Reported measurements

[experimental] SiO2 (β-quartz, single value): refractive index = 1.537